compound, source, density [g/cm³]
AlO(OH) (γ), experimental, 3.01
"Pb4(SO4)(CO3)2(OH)2 (leadhillite, from specific gravity)", experimental, 6.55
V2O3, experimental, 4.85
"RbZnBP2O8 (triclinic, calculated from X-ray cell)", experimental, 3.304
"PuO2 (Fm-3m, fluorite, theoretical (X-ray) density, 298 K)", experimental, 11.458
"Li3PO4 (orthorhombic, 298 K)", experimental, 2.46
RhSb2 (X-ray density), experimental, 8.89
TiAl (ordered), experimental, 3.83
"Ca3(HSiO4)2(H2O)2 (afwillite, listed as specific gravity)", experimental, 2.62
"Pb6(SO4)F10 (pseudograndreefite, orthorhombic)", experimental, 7
"Hg3(CO3)(OH)(H2O)2 (Pbca, peterbaylissite, calculated from unit cell)", experimental, 7.14
"CoAs3 (slightly As-deficient, CoAs3-x)", experimental, 6.5
"Ca0.5Al3(SO4)2(OH)6 (R-3m, huangite)", experimental, 2.8
"SnBr2I2 (hexagonal, 288 K)", experimental, 3.631
NaCaB5O6(OH)6(H2O)5 (ulexite), experimental, 1.96
"Pu (δ', body-centred tetragonal, X-ray density for Pu atomic weight 244, 738 K)", experimental, 16.346
Cu1.79S (digenite), experimental, 5.55
"Cs2LiYCl6 (elpasolite, Ce-doped scintillator)", experimental, 3.31
Ba4Pr7(Si12N23O)(BN3) (calculated from X-ray cell), experimental, 5.299
"CuCl2 (C2/m, tolbachite)", experimental, 3.42
"CaCO3 (Pnma, aragonite, specific gravity of natural mineral)", experimental, 2.95
Ba3N2 (298 K), experimental, 4.78
"Ge3Sb4Te8 (Fm-3m, film, NaCl type, metastable)", experimental, 6.33
"Mo (polycrystal, >99% pure, annealed, 298 K)", experimental, 10.22